Laboratory data

- Tl2Ba2CaCu2O8 (approximate): superconducting temperature (experimental) 105 K
- I2Mo6S6 (Chevrel, PbMo6S8 type): superconducting temperature (experimental) 14 K
- PrV2Al20 (Fd-3m, in antiferroquadrupole ordered phase): superconducting temperature (experimental) 0.05 K
- UPt3 (hexagonal, midpoint, upper of two split transitions): superconducting temperature (experimental) 0.49 K
- SN (polymeric (SN)x): superconducting temperature (experimental) 0.3 K
- TlSr2CaCu2O7 (tetragonal, approximate value): superconducting temperature (experimental) 50 K
- Bi2Sr2CaCu2O8 (Bi-2212, prepared at 840 C in 2% O2): superconducting temperature (experimental) 78.9 K
- Nb (film, 20 nm thick film on sapphire): superconducting temperature (experimental) 8.5 K